Experimental results

FeTa2O6 (tapiolite, octahedral Fe2+, for Fe, 298 K) | lab-measured | quadrupole splitting 3.15 mm/s